Values from experiment

AlSb | measured | pressure slope of the gap -16 meV/GPa
AlN (P63mc, wurtzite) | measured | pressure slope of the gap 49 meV/GPa